Experimental results

composition	elastic constant C12 (experimental) [GPa]
LaF3 (298 K)	88